Reported measurements

## Tc2O7
Measured results
heat of fusion: 47.5 kJ/mol

## Na5Al3F14 (P4/mnc, chiolite, incongruent melting, from crystal and liquid enthalpy difference at 1010 K)
Measured results
heat of fusion: 228.9 kJ/mol

## ErI3
Measured results
heat of fusion: 41 kJ/mol

## Na2SO4(H2O)10 (incongruent, to Na2SO4 and liquid water)
Measured results
heat of fusion: 74.4 kJ/mol